## CaSO4 (soluble, β)
Experimental results
standard entropy: 26 cal/(mol K)

## Ho2O3 (C, Mn2O3 type, 298 K)
Experimental results
standard entropy: 38 cal/(mol K)

## Hf (alpha, 298 K)
Experimental results
standard entropy: 10 cal/(mol K)

## Yb2O3 (cubic, 298 K)
Experimental results
standard entropy: 32 cal/(mol K)